Measured properties

According to lab measurements, I (best fit of Debye curve to heat capacity over the range, calorimetric, 22 to 298 K) has a Debye temperature of 106 K.